Reported measurements

In the laboratory, B (polycrystal, tetragonal, 192-atom cell, 296 K) shows a density of 2.364 g/cm³.
In the laboratory, CoAsS (cobaltite) shows a density of 6.5 g/cm³.
According to lab measurements, Fe2Fe(CN)6 (amorphous, 298 K) has a density of 1.601 g/cm³.
According to lab measurements, ZnGa2Te4 (tetragonal) has a density of 5.57 g/cm³.
According to lab measurements, Mo2B5 (rhombohedral) has a density of 7.48 g/cm³.
According to lab measurements, Rh (Fm-3m, fcc) has a density of 12.48 g/cm³.
In the laboratory, (NH4)4Mo8O26(H2O)4 (P-1, triclinic, X-ray density, formed by drying the 5-hydrate in air) shows a density of 3.06 g/cm³.
In the laboratory, GeO2 (polycrystal, α-quartz) shows a density of 4.28 g/cm³.
According to lab measurements, KCl (initial density of shock-compression sample) has a density of 1.98 g/cm³.
According to lab measurements, Bi (trigonal) has a density of 9.7 g/cm³.
According to lab measurements, Cu(IO3)2(H2O) (triclinic) has a density of 4.87 g/cm³.
In the laboratory, InP (F-43m, zincblende) shows a density of 4.783 g/cm³.
In the laboratory, V3B2 shows a density of 5.83 g/cm³.
In the laboratory, HgTe (F-43m, zincblende, 300 K) shows a density of 8.1 g/cm³.
According to lab measurements, Ag3AuTe2 (petzite) has a density of 8.92 g/cm³.
According to lab measurements, GaF3 (hexagonal) has a density of 4.47 g/cm³.